Laboratory data

composition & method & elastic constant C44 [GPa] \\
\hline
Ti0.47V0.53 (bcc) & experiment & 41.29 \\
SrO (Fm-3m, NaCl type, adiabatic, 298 K) & experiment & 56 \\
Mg2GeO4 (olivine, 298 K) & experiment & 57.2 \\
Fe0.943O (cubic, 298 K) & experiment & 45.5 \\
Er (hexagonal, 298 K) & experiment & 27.4 \\
Cd0.52Zn0.48Te (F-43m, zincblende) & experiment & 25.3 \\
Nd (P63/mmc, α, double close-packed hexagonal, 300 K) & experiment & 15.01 \\
Cu & experiment & 75.2 \\
CsCl (cubic, 298 K) & experiment & 8.04 \\
Y3Fe5O12 (298 K) & experiment & 76.4 \\
Ag (Fm-3m, fcc) & experiment & 45 \\
LiBr (300 K) & experiment & 18.85 \\
NaBr (300 K) & experiment & 9.98 \\
Fe (cubic) & experiment & 117 \\
Cu & experiment & 82 \\
CeIrIn5 (tetragonal, 295 K) & experiment & 46.2 \\
Cu3Au (fcc, ordered) & experiment & 66.3 \\
KGa(SO4)2(H2O)12 (alum) & experiment & 8.49 \\
NaF & experiment & 28.2 \\
InSb (adiabatic, 298 K) & experiment & 30.2 \\
Nb0.248Mo0.752 (Im-3m, bcc, 300 K) & experiment & 88.6 \\
SiO2 (α, 298 K) & experiment & 57.8 \\
LiF (cubic, 298 K) & experiment & 63.64 \\
C (Fd-3m, diamond) & experiment & 572 \\